## ZrO2 (derived from valence band offset and gap, with Si, ZrO2's edge is higher)
Experimental results
size of the conduction band offset: 1.4 eV

## CuBr (with GaAs, CuBr's edge is higher)
Experimental results
size of the conduction band offset: 0.74 eV